compound, source, hole mass [m_e]
PbTe (longitudinal), measured, 0.25
"PbS (longitudinal, 0 K)", measured, 0.1
GaP (averaged hole mass), measured, 0.6
"GaAs (conductivity, 300 K)", measured, 0.4
"CdSe (hexagonal (C6v), A band, in the basal plane)", measured, 0.45
"GaAs (F-43m, zincblende, heavy holes)", measured, 0.36
ZnSe, measured, 0.57
"Ge (Fd-3m, diamond, heavy holes)", measured, 0.34
"GaAs (density-of-states, heavy and light holes combined)", measured, 0.48
"InSb (F-43m, zincblende, heavy holes)", measured, 0.43
"InAs (cubic (Td), heavy holes)", measured, 0.41
"InAs (from analysis with electron mass 0.021, heavy holes)", measured, 0.41
"GaSb (heavy holes, 298 K)", measured, 0.28
InSb (heavy holes), measured, 0.39
"InP (heavy holes, 300 K)", measured, 0.56
InP (average weighted mass), measured, 0.64
AlSb (light holes), measured, 0.15
"SnTe (Fm-3m, rock-salt, 300 K)", measured, 0.04
"GaAs (F-43m, zincblende, below 100 K, heavy holes)", measured, 0.51
"InAs (F-43m, zincblende, along [100], heavy holes)", measured, 0.33
"Te (density-of-states, low temperature)", measured, 0.23
InAs, measured, 0.42
"Ge (heavy holes, 298 K)", measured, 0.31
InAs (single value), measured, 0.4